Values from experiment

TlCoF3 by measurement -> Néel temperature 94 K
Tb0.1Y0.9 by measurement -> Néel temperature 52 K
BaFe4O7 by measurement -> Néel temperature 945 K
Bi0.57Sr0.4Nd0.03FeO3 (nanocrystalline, crystallites 13-26 nm) by measurement -> Néel temperature 610 K
TbBi (Fm-3m, NaCl type) by measurement -> Néel temperature 18 K
HoB4 by measurement -> Néel temperature 7 K
Nd1.5Ba1.5Cu3O6.39 (Cu2 sublattice ordering) by measurement -> Néel temperature 390 K
DySb (Fm-3m, NaCl type) by measurement -> Néel temperature 9.5 K